Values from experiment

compound	heat capacity (experimental) [J/(mol K)]
CoTiO3 (300 K)	108.1
CaAl2Si2O7(OH)2(H2O) (lawsonite, 298.15 K)	285.2
Gd	37.3
Na2O2 (298 K)	89
Sn (white, 291 K)	26.3
Cu2GeS3 (high-temperature, 300 K)	151
Sn (293 K)	25.36
B4C (298 K)	53.1